ZnSb by measurement -> heat of fusion 7.3 kcal/mol
Nd by measurement -> heat of fusion 1.7 kcal/mol
Li2TiO3 by measurement -> heat of fusion 26 kcal/mol
Co2Si by measurement -> heat of fusion 15 kcal/mol
Ti3O5 by measurement -> heat of fusion 41 kcal/mol
Na2WO4 by measurement -> heat of fusion 5.8 kcal/mol
KOH by measurement -> heat of fusion 2 kcal/mol
HgI2 (β) by measurement -> heat of fusion 4.5 kcal/mol
NaF by measurement -> heat of fusion 7.8 kcal/mol
Mg3Sb2 (β) by measurement -> heat of fusion 4 kcal/mol
Sr(NO3)2 (extrapolated from heats of solution at 350-450 C) by measurement -> heat of fusion 11 kcal/mol
Yb by measurement -> heat of fusion 1.8 kcal/mol
InSb by measurement -> heat of fusion 11 kcal/mol
AgBr by measurement -> heat of fusion 2.4 kcal/mol
Bi (rhombohedral) by measurement -> heat of fusion 2.6 kcal/mol
PbCl2 by measurement -> heat of fusion 5.6 kcal/mol
TeO2 by measurement -> heat of fusion 7 kcal/mol
ErCl3 (monoclinic) by measurement -> heat of fusion 7.8 kcal/mol
Au by measurement -> heat of fusion 3 kcal/mol
GaCl3 by measurement -> heat of fusion 2.6 kcal/mol
Ca(NO3)2(H2O)4 by measurement -> heat of fusion 8.1 kcal/mol
H2O2 (solid) by measurement -> heat of fusion 3 kcal/mol
TlCl by measurement -> heat of fusion 4 kcal/mol
NiBr2 by measurement -> heat of fusion 13 kcal/mol